Laboratory data

Experiments find that AgAlO2 (P63/mmc, 2H, for Al-O) has a bond length of 1.9 Å.